Measured properties

NdNiSi (Pnma, TiNiSi type, for Nd) | experimental | effective paramagnetic moment 3.5 μB
LiNi0.4Mn0.4Co0.2O2 (R-3m, powder, alpha-NaFeO2 type, average per transition metal atom (Ni, Mn, Co), fit above 150 K) | experimental | effective paramagnetic moment 2.61 μB
TmNi2B2C (for Tm, in the basal plane, 200 to 300 K) | experimental | effective paramagnetic moment 7.63 μB
Ce2NiB9.7 (Pbam, fit above 250 K, for Ce) | experimental | effective paramagnetic moment 2.55 μB
YbRu2Si2 (for Yb) | experimental | effective paramagnetic moment 3.54 μB
PdGeF6 (for Pd) | experimental | effective paramagnetic moment 2.82 μB